Reported measurements

- Bi2Te3 (rhombohedral, lattice part, 300 K): thermal conductivity (experimental) 1.4 W/(m K)
- GaN (298 K): thermal conductivity (experimental) 160 W/(m K)
- BN (crystalline BN, perpendicular to deposition plane, along c, 800 K): thermal conductivity (experimental) 1.7 W/(m K)
- Ni (99% pure, 291 K): thermal conductivity (experimental) 58.7 W/(m K)
- C (Fd-3m, diamond, type IIa, 200 K): thermal conductivity (experimental) 4000 W/(m K)
- Pt0.826Rh0.174 (373 K): thermal conductivity (experimental) 37.7 W/(m K)
- ZrB2 (ceramic, hot-pressed at 1800 C, no additive, 1073 K): thermal conductivity (experimental) 50.2 W/(m K)
- Cu: thermal conductivity (experimental) 393 W/(m K)
- Pb (moderate temperatures, up to 400 F): thermal conductivity (experimental) 35.3 W/(m K)
- U (373 K): thermal conductivity (experimental) 29.8 W/(m K)
- Th (100 K): thermal conductivity (experimental) 59.8 W/(m K)
- Bi (196 K): thermal conductivity (experimental) 10.8 W/(m K)
- Ti (polycrystal, commercially pure, 298 K): thermal conductivity (experimental) 15 W/(m K)
- GdVO4 (along c, 298 K): thermal conductivity (experimental) 10.7 W/(m K)
- Fe (near room temperature): thermal conductivity (experimental) 80.2 W/(m K)
- Al2O3 (R-3c, corundum): thermal conductivity (experimental) 24 W/(m K)
- U (α, 300 K): thermal conductivity (experimental) 27.6 W/(m K)
- Al6Si2O13 (ceramic, mullite, 1400 K): thermal conductivity (experimental) 3.3 W/(m K)
- Ti (polycrystal, commercial purity, approximate mean value, 273 to 353 K): thermal conductivity (experimental) 16 W/(m K)
- ZrN: thermal conductivity (experimental) 13.8 W/(m K)
- Al (approximate value): thermal conductivity (experimental) 240 W/(m K)
- Ag (373 K): thermal conductivity (experimental) 411.9 W/(m K)
- MnSi1.7 (lattice part, 300 K): thermal conductivity (experimental) 2.9 W/(m K)
- Al (300 K): thermal conductivity (experimental) 235.9 W/(m K)